Band gap
- Lu2Fe3Si5: 0 eV
- CePt2Si2: 0 eV